Experimental results

compound, source, hole mass [m_e]
"GaSb (heavy hole, along [100])", measured, 0.28